Measured properties

Q: What mean surface energy has been measured for Mo0.798Re0.202 (approximate value; composition converted from 33 wt% Re, 2573 K)?
A: 1.9 J/m².

Q: What mean surface energy has been measured for Cu?
A: 1.7 J/m².

Q: What mean surface energy has been measured for SiO2 (amorphous, hydroxylated silanol (Si-O-H) surface)?
A: 0.13 J/m².

Q: What mean surface energy has been measured for Fe2O3 (γ (maghemite), surface enthalpy, average over faces)?
A: 0.6 J/m².

Q: What mean surface energy has been measured for Au?
A: 1.485 J/m².

Task: give the experimental result for Nb (in equilibrium with own vapor, 2523 K).
Answer: mean surface energy 2.1 J/m²

Task: give the experimental result for Nb (solid/vapour, average over faces, 2523 K).
Answer: mean surface energy 2.1 J/m²

Q: What mean surface energy has been measured for Ti (surface tension of solid, 1873 K)?
A: 1.7 J/m².

Q: What mean surface energy has been measured for Ag (in equilibrium with own vapor, 1180 K)?
A: 1.14 J/m².

Task: give the experimental result for Au (1273 K).
Answer: mean surface energy 1.4 J/m²

Q: What mean surface energy has been measured for Cu0.84Al0.16 (1073 K)?
A: 1.72 J/m².

Q: What mean surface energy has been measured for Al2O3 (γ, defect spinel, surface enthalpy)?
A: 1.66 J/m².

Task: give the experimental result for W (crystal-vapor).
Answer: mean surface energy 2.8 J/m²

Task: give the experimental result for Al2O3 (R-3c, α (corundum)).
Answer: mean surface energy 2.64 J/m²

Task: give the experimental result for Ti.
Answer: mean surface energy 1.96 J/m²

Task: give the experimental result for Al2O3 (polycrystal, uncertainty about 30%, Co auxiliary liquid, 1923 K).
Answer: mean surface energy 0.75 J/m²